Reported measurements

[lab-measured] Sm2O3 (cubic): thermal conductivity = 2.1 W/(m K)
[lab-measured] Al2O3 (100 K): thermal conductivity = 125 W/(m K)
[lab-measured] TiC (sample density 4.5 g/cm3, 293 K): thermal conductivity = 28 W/(m K)
[lab-measured] Al2O3 (ceramic, sample density 3.8 g/cm3, 2073 K): thermal conductivity = 7.4 W/(m K)
[lab-measured] Ge (n-type, 973 K): thermal conductivity = 20 W/(m K)
[lab-measured] GdVO4 (I41/amd, zircon, Nd-doped): thermal conductivity = 11 W/(m K)
[lab-measured] Al2O3 (ceramic): thermal conductivity = 17 W/(m K)
[lab-measured] Y3Al5O12 (YAG, 1273 K): thermal conductivity = 3.2 W/(m K)
[lab-measured] K2Bi8Se13 (β, n-type, 295 K): thermal conductivity = 1 W/(m K)
[lab-measured] Zr3Al: thermal conductivity = 15 W/(m K)
[lab-measured] Si0.99H0.01 (amorphous, film, hydrogenated, sputtered, 0.2-1.5 um thick, 300 K): thermal conductivity = 1.6 W/(m K)
[lab-measured] Ho (300 K): thermal conductivity = 16 W/(m K)
[lab-measured] GaN (film, single-crystal film, 260 K): thermal conductivity = 190 W/(m K)
[lab-measured] Ti2AlC (lattice part, Wiedemann-Franz electronic part subtracted, 298 K): thermal conductivity = 12 W/(m K)
[lab-measured] AlN (ceramic, liquid-phase sintered): thermal conductivity = 230 W/(m K)
[lab-measured] BaTiO3 (ceramic, 373 K): thermal conductivity = 2.8 W/(m K)
[lab-measured] Ag (99.99+% pure, 1073 K): thermal conductivity = 370 W/(m K)
[lab-measured] MnSi1.73 (70 K): thermal conductivity = 7.5 W/(m K)
[lab-measured] V2O5 (298 K): thermal conductivity = 4.4 W/(m K)
[lab-measured] Mg2Si (550 K): thermal conductivity = 4.2 W/(m K)
[lab-measured] Rh (Fm-3m, fcc, 273 K): thermal conductivity = 153 W/(m K)
[lab-measured] Al (800 K): thermal conductivity = 220 W/(m K)
[lab-measured] Co (800 K): thermal conductivity = 58 W/(m K)
[lab-measured] WC (P-6m2, WC type): thermal conductivity = 197 W/(m K)
[lab-measured] SiO2 (quartz, in the basal plane, 298 K): thermal conductivity = 6.7 W/(m K)
[lab-measured] IrAs3 (skutterudite, 300 K): thermal conductivity = 9 W/(m K)
[lab-measured] Ni (average over an unstated temperature range, not a room-temperature value): thermal conductivity = 119 W/(m K)
[lab-measured] AgCl (Fm-3m, rocksalt, 124 K): thermal conductivity = 2.4 W/(m K)
[lab-measured] NaCl (86.9 K): thermal conductivity = 26 W/(m K)
[lab-measured] K2Al4(Al2Si6O20)(OH)4 (muscovite, natural mica, perpendicular to cleavage, along c): thermal conductivity = 0.67 W/(m K)
[lab-measured] U (α, 573 K): thermal conductivity = 34 W/(m K)
[lab-measured] Mo2B5 (hexagonal): thermal conductivity = 47 W/(m K)